Values from experiment

Q: What heat capacity has been measured for RbI (298 K)?
A: 52 J/(mol K).

Q: What heat capacity has been measured for Si (Fd-3m, diamond, 298 K)?
A: 21 J/(mol K).

Q: What heat capacity has been measured for Cu (soft (annealed))?
A: 25 J/(mol K).

Task: give the experimental result for BaO (Fm-3m, rock salt, 298 K).
Answer: heat capacity 47 J/(mol K)

Q: What heat capacity has been measured for Al6Si2O13 (mullite, 298 K)?
A: 322 J/(mol K).

Task: give the experimental result for CaZrO3 (296.1 K).
Answer: heat capacity 100 J/(mol K)

Q: What heat capacity has been measured for SiC (alpha, 300 K)?
A: 28 J/(mol K).

Q: What heat capacity has been measured for Ag (99.9% pure, 293 K)?
A: 26 J/(mol K).